Reported measurements

NaAlCO3(OH)2 (Imma, dawsonite, calculated from X-ray cell) | experimental | density 2.5 g/cm³
FeSiO3 (orthopyroxene) | experimental | density 4 g/cm³
Er6FeGe2S14 (hexagonal, calculated from lattice parameters) | experimental | density 5.8 g/cm³
NbN (fcc, 298 K) | experimental | density 8.4 g/cm³
SiO2 (Ibam, fibrous silica) | experimental | density 2 g/cm³
Au2BaSnS4 (orthorhombic, calculated from lattice parameters) | experimental | density 6.3 g/cm³
Eu8Ga16Ge30 (298 K) | experimental | density 6.1 g/cm³
K3Fe(CN)6 | experimental | density 1.9 g/cm³
NaCa2Al5Si5O20(H2O)6 (thomsonite, mineral, specific gravity) | experimental | density 2.3 g/cm³
PS(NH2)3 (287 K) | experimental | density 1.7 g/cm³
CaHAsO4(H2O)2 (pharmacolite) | experimental | density 2.7 g/cm³
ScF3 (rhombohedral) | experimental | density 2.5 g/cm³